Laboratory data

| formula | electron mobility [cm²/(V s)], lab-measured |
|---|---|
| Cd0.7Hg0.3Te (5e+14 carriers per cm³, n-type, undoped, THM-grown, 300 K) | 1000 |
| SiC (F-43m, 3C, purest material, drift, 300 K) | 800 |
| ScN (film, 9e+19 carriers per cm³, n-type, single-crystalline layer, Hall) | 158 |
| InAs (F-43m, zincblende, typical moderately doped material, 300 K) | 33000 |
| KBr (50 K) | 750 |
| SmS (4.3e+18 carriers per cm³, n-type, 298 K) | 22 |
| GaP (F-43m, zincblende, 298 K) | 189 |
| InP (film, 4.8e+16 carriers per cm³, n-type epitaxial layer, not intentionally doped, Hall, 77 K) | 3720 |
| Cd2SnO4 (film, 1.2e+20 carriers per cm³, sputtered) | 20 |
| C (Fd-3m, diamond, very pure, lightly doped, 298 K) | 1800 |
| In1.956Zr0.044O3 (film, 2.9e+20 carriers per cm³, polycrystalline, Zr-doped n-type, Hall) | 82 |
| BaTiO3 (reduced, polydomain, Verneuil grown, Hall, 298 K) | 0.6 |
| GaAs (9e+14 carriers per cm³, undoped, vapor-phase epitaxy, 300 K) | 7050 |
| Ge (maximum mobility) | 3950 |
| InN (film, 1e+18 carriers per cm³, typical high-quality epitaxial film, n-type, 298 K) | 2000 |
| In2O3 (film, 6e+19 carriers per cm³, doped 1 at.% Zn, spray pyrolysis, annealed 450 C 1 h, Hall, 298 K) | 1.1 |
| ZnO (film, 1.2e+17 carriers per cm³, epitaxial film on c-plane sapphire, Hall) | 130 |
| As2Te3 (P21/c, monoclinic) | 170 |
| C24K (average carrier mobility, donor graphite intercalation compound, in the basal plane, 268 K) | 460 |
| GaSb (bulk, approximate value, 300 K) | 4000 |
| GaAs (film, n-type epitaxial, highest value measured, Hall, 52 K) | 103000 |
| Ne (solid, low-field, 24 K) | 600 |
| Al0.22Ga0.78As (film, 1.4e+15 carriers per cm³, MBE, Si-doped, grown at 750 C, V/III 1.1, Hall, 298 K) | 3870 |
| ZnO (hydrothermal, undoped n-type, approximate, Hall, 580 K) | 40 |